Laboratory data

formula & method & Vickers hardness [kgf/mm²] \\
\hline
Ir (fcc) & experiment & 220 \\
Al2O3 (50 g load) & experiment & 2720 \\
Ta (polycrystal, HV 0.2, sintered, cross-rolled to 0.25 mm, annealed 1170 °C 35 min) & experiment & 121 \\
Tc (polycrystal, annealed at 950 C, Tc-99) & experiment & 151 \\
Fe60Co8Zr10Mo5W2B15 (amorphous, bulk metallic glass, annealed 300 s at 800 K) & experiment & 1360 \\
CaCO3 (calcite) & experiment & 128 \\
WC (hexagonal) & experiment & 2300 \\
CrB2 & experiment & 2205 \\
Cr3Si (Pm-3n, Cr3Si type (A15)) & experiment & 1005 \\
Mo0.829Ta0.171 (300 K) & experiment & 341 \\
SiO2 (amorphous, vitreous, approximate) & experiment & 700 \\
ZrN (film, 200 gf load, indent measured optically, 11 um reactively sputtered coating) & experiment & 2358 \\